Laboratory data

Measurements on MoS2 (molybdenite, mean of range 16-74, natural mineral) yield a Vickers hardness of 32 kgf/mm².

By experiment, one obtains for Rh (fcc, annealed, typical value, 298 K) a Vickers hardness of 130 kgf/mm².

By experiment, one obtains for SiC (abrasive-paper grain, load-independent corrected value) a Vickers hardness of 2700 kgf/mm².

By experiment, one obtains for SiO2 (quartz, typical literature value) a Vickers hardness of 1090 kgf/mm².

Measurements on HfC yield a Vickers hardness of 2700 kgf/mm².

Measurements on TiAl (polycrystal, HV1 load, spark plasma sintered, 98.7% dense) yield a Vickers hardness of 557 kgf/mm².

Measurements on SiO2 (amorphous, fused quartz) yield a Vickers hardness of 725 kgf/mm².

Measurements on SiC (ceramic, load 0.5 kg, hot-pressed from β powder with B4C and C additives, 298 K) yield a Vickers hardness of 2830 kgf/mm².

By experiment, one obtains for Pb4FeSb6S14 (jamesonite, natural mineral, mean, prismatic sections) a Vickers hardness of 113 kgf/mm².

Measurements on RbBr (doped with 0.75 mol% Sr2+) yield a Vickers hardness of 15.52 kgf/mm².

By experiment, one obtains for V a Vickers hardness of 54 kgf/mm².

By experiment, one obtains for Cr2O3 (R-3c, corundum) a Vickers hardness of 2300 kgf/mm².